Experimental results

compound, source, resistivity [μΩ cm]
Au0.028Ag0.972 (100 K), measured, 1.4
"AgMg3 (printed as conductivity, 298 K)", measured, 16
"W (drawn, 293 K)", measured, 6
"Cu44Ti56 (amorphous, melt-spun amorphous alloy)", measured, 192
"TaC (Fm-3m, NaCl type)", measured, 20
"Tl (P63/mmc, α-Tl, hcp)", measured, 15
"Hf (P63/mmc, hcp)", measured, 30
Mo (295 K), measured, 5.3
"Mo (bcc, 298 K)", measured, 5.8
"Zr (ideal, residual resistivity subtracted, 80 K)", measured, 6.4
"Sn (white tin (tetragonal), 99.9885% purity, in the basal plane, 273 K)", measured, 9.3
"CoCrFeMnNi (fcc, 300 K)", measured, 110
"VC0.88 (porous sample, corrected for porosity, 77 K)", measured, 9.3
"Au (electrical conductivity, fine gold)", measured, 2.2
Ni (293 K), measured, 6.9
"Pt (conductivity, wire, 469 K)", measured, 18
"Pb (commercially pure, 298 K)", measured, 21
"Cu0.970Pd0.030 (polycrystal, 350 K)", measured, 4.7
Ni0.468Fe0.532 (technical alloy), measured, 45
"Cd (at normal temperature, along c)", measured, 7.8
"Nd1.85Ce0.15CuO4 (in the basal plane, 290 K)", measured, 500
Mo0.744Re0.256 (1773 K), measured, 81
"Ti (P63/mmc, alpha, high purity, 298 K)", measured, 42
"Ni0.692Co0.074Fe0.234 (annealed, nominal composition)", measured, 16